Table 8. Forbidden gap of some solids
Material	E_g (eV)
LaB4	0
YbAlB4	0